Measured properties

formula	formation enthalpy (experimental) [kJ/mol]
CaC2 (298 K)	-59.8
MgCl2 (rhombohedral, 298 K)	-641.4
NiCl2 (CdCl2 type)	-305.5
Cu(NO3)2	-310
Fe0.95O (wüstite, 298 K)	-266.3
Li0.88U3O8 (298.15 K)	-3837.1
HgO (red, 298 K)	-90.5
ZnS (wurtzite, 298.15 K)	-194.57
Mn2O3 (bixbyite, 298 K)	-959
NaAlSi2O6 (jadeite, 298 K)	-3020
Au2P3 (298 K)	-90.4
Y2O3 (298 K)	-1906
Ni5P2 (298 K)	-436
PdS2 (298 K)	-81.2
Ag2S (alpha, orthorhombic, 298 K)	-32.59
NH4F (solid, 298 K)	-463.96
ThO2 (298 K)	-1222
Mo2S3 (298 K)	-406.87
CoP (298 K)	-117.6
Ag2S (β, 298 K)	-29.4
Bi2S3 (orthorhombic)	-156
Na2HPO4 (298 K)	-1749
HgO (yellow form, 298 K)	-90.2
MnO2 (pyrolusite, 298 K)	-520.7
GeSb2Te4 (layered tetradymite-like, silver-saturated, extrapolated from 455-505 K, 298 K)	-79.14
NaHg4 (298 K)	-83.5
SiC (298.15 K)	-65.29
BaS (Fm-3m, B1, 298 K)	-464
KClO4 (298 K)	-430.3
Sn (grey, 298 K)	-2.19
Al4Pu	-181
TlBr3 (298.15 K)	-250